Laboratory data

composition	formation enthalpy (lab-measured) [kJ/mol]
InAs (F-43m, 298 K)	-59
Ga(OH)3 (Im-3, 298.15 K)	-964